Values from experiment

## Ti (polycrystal, commercially pure 99.5 wt%, annealed, 298 K)
Lab-measured results
shear modulus: 39 GPa

## Sc (P63/mmc, α)
Lab-measured results
shear modulus: 29.7 GPa

## NbC0.97 (ceramic, hot-pressed, extrapolated to zero porosity)
Lab-measured results
shear modulus: 211 GPa

## Ni (annealed)
Lab-measured results
shear modulus: 77 GPa